Measured properties

compound & method & unit cell \\
\hline
Li2Mg2(WO4)3 & experiment & a = 5.11 Å, b = 10.46 Å, c = 17.61 Å \\
ErK(PO3)4 (type IV) & experiment & a = 10.8 Å, b = 8.86 Å, c = 12.7 Å \\
PtMo (orthorhombic cell) & experiment & a = 4.47 Å, b = 2.73 Å, c = 4.91 Å \\
CuAlTe2 (I-42d, chalcopyrite, 298 K) & experiment & a = 5.96 Å, c = 11.77 Å \\
Pb6K4(PO4)4(SO4)2 (P63/m, apatite) & experiment & a = 9.84 Å, c = 7.33 Å \\
Tl2Ca2Ba2Cu3O10 (rounded value) & experiment & c = 36 Å \\
Eu2S3.81 (tetragonal) & experiment & a = 7.86 Å, c = 8.03 Å \\
CaSiN2 (powder, orthorhombic) & experiment & a = 5.13 Å, b = 10.3 Å, c = 14.53 Å \\
Cs0.04TiS2 (powder) & experiment & a = 3.4 Å, c = 76.4 Å \\
Ba(UO2)3O3(OH)2(H2O)3 (protasite) & experiment & a = 12.29 Å, b = 7.22 Å, c = 6.96 Å \\
Cd3As2 (I41cd, α, tetragonal, 300 K) & experiment & c = 25.47 Å \\
Ir4PbSe8 (monoclinic) & experiment & a = 15.9 Å, b = 3.73 Å, c = 11.04 Å \\
Ca6(H2O)6Mn9O6(PO4)9(H2O)3 (robertsite) & experiment & a = 17.36 Å, b = 19.53 Å, c = 11.3 Å \\
Cr6Fe18Mo5 (I-43m, chi, α-Mn type (A12)) & experiment & a = 8.92 Å \\
Tc (P63/mmc, hcp, 298 K) & experiment & a = 2.74 Å, c = 4.4 Å \\
Zn4Si2O7(OH)2(H2O) (hemimorphite, 298 K) & experiment & a = 8.37 Å, b = 10.72 Å, c = 5.12 Å \\